Laboratory data

- SnSe (polycrystal, 2.5e+18 carriers per cm³, n-type, 1% Sb-doped, sintered nanostructured, 823 K): electron mobility (experimental) 53.31 cm²/(V s)
- SiC (P63mc, 4H, in the basal plane, 298 K): electron mobility (experimental) 1020 cm²/(V s)
- GaN (film, n-type above 1e18 cm-3, nominally undoped, MBE on c-plane sapphire, no Bi surfactant, poorly connected grains, Hall): electron mobility (experimental) 6 cm²/(V s)
- AgBr (photoelectrons, Hall): electron mobility (experimental) 50 cm²/(V s)
- GaAs (9.3e+16 carriers per cm³, n-type, Bridgman-grown, mainly silicon contaminated, 300 K): electron mobility (experimental) 4550 cm²/(V s)
- ZnO (film, 2.6e+20 carriers per cm³, Al-doped, ALD film): electron mobility (experimental) 30 cm²/(V s)
- HgI2 (literature best value): electron mobility (experimental) 100 cm²/(V s)
- ZnO (film, 5e+20 carriers per cm³, heavily F-doped, 0.5%, Hall): electron mobility (experimental) 31.2 cm²/(V s)
- Al0.65Ga0.35N (film, 2.5e+19 carriers per cm³, n-type, Si and In codoped, grown by MOCVD at 920 C): electron mobility (experimental) 22 cm²/(V s)
- GaAs (film, 6e+15 carriers per cm³, n-type, MOCVD, V/III 5, 300 K): electron mobility (experimental) 4170 cm²/(V s)
- Si (film, n-type layer on sapphire, beyond about 0.2 um from the sapphire interface, conductivity mobility): electron mobility (experimental) 1200 cm²/(V s)
- Te (trigonal, along c, 298 K): electron mobility (experimental) 2380 cm²/(V s)
- ZnSe (F-43m, zincblende, unintentionally doped): electron mobility (experimental) 530 cm²/(V s)
- Ge (doping 1e15 cm-3, 300 K): electron mobility (experimental) 3900 cm²/(V s)
- Ge (298 K): electron mobility (experimental) 4500 cm²/(V s)
- BP (F-43m, zincblende): electron mobility (experimental) 190 cm²/(V s)
- GaAs (film, 2e+18 carriers per cm³, n-type, Se-doped epitaxial layer, 300 K): electron mobility (experimental) 1650 cm²/(V s)
- InP (1.4e+08 carriers per cm³, undoped, annealed, semi-insulating, Fe-contaminated, Hall): electron mobility (experimental) 4560 cm²/(V s)
- InP (film, 1.8e+20 carriers per cm³, Se-doped n-type LPE layer, Hall, 77 K): electron mobility (experimental) 477 cm²/(V s)
- Ge0.07GaN (P63mc, film, 5e+17 carriers per cm³, wurtzite, n-type, polycrystalline, sputtered at 300 C, 120 W, Hall): electron mobility (experimental) 11 cm²/(V s)
- CdS (n-type, approximate value): electron mobility (experimental) 250 cm²/(V s)
- CdSe (P63mc, wurtzite): electron mobility (experimental) 580 cm²/(V s)
- GaAs (1.2e+15 carriers per cm³, n-type, undoped, 300 K): electron mobility (experimental) 5800 cm²/(V s)
- Si (amorphous, film, donor hopping, glow-discharge film, P-doped and B-compensated, donors 5.8e18 cm-3, drift, 298 K): electron mobility (experimental) 0.0008 cm²/(V s)